Experimental results

compound	linear thermal expansion coefficient (lab-measured) [10⁻⁶/K]
SiO2 (amorphous, film, dual ion beam sputtered)	2.1
Zn (approximate, in the basal plane, 298 K)	13